The forbidden gap of Tl4GeSe4 is 1.6 eV.

The conduction band of arsenic triselenide (As2Se3) lies approximately 2.1 eV above its valence band.

Another example is Li2CdGeSe4, with a forbidden gap of 2.5 eV.

Neodymium sesquiselenide is known to have a forbidden gap of 1.6 eV.